According to lab measurements, Ni75Al23Fe2 (Pm-3m, polycrystal, L12) has a unit cell of a = 3.566 Å.
According to lab measurements, LiMn2O4 (Fd-3m, powder, spinel) has a unit cell of a = 8.238 Å.
According to lab measurements, RhNbO4 (P42/mnm, rutile) has a unit cell of a = 4.686 Å, c = 3.014 Å.
In the laboratory, K0.99Nb0.54Fe0.46As0.99O5 (powder, KTP type) shows a unit cell of a = 10.904 Å, b = 13.286 Å, c = 6.63 Å.
According to lab measurements, Cs2NaSmBr6 (Fm-3m, cubic elpasolite (K2NaAlF6 type)) has a unit cell of a = 11.393 Å.
In the laboratory, Fe2P (C22 type) shows a unit cell of a = 5.864 Å, c = 3.46 Å.
In the laboratory, Sr(UO2)(SeO3)2(H2O)2 shows a unit cell of a = 7.054 Å, b = 7.466 Å, c = 10.048 Å.
According to lab measurements, Ba(Y0.5Nb0.5)O3 (perovskite) has a unit cell of a = 4.2 Å.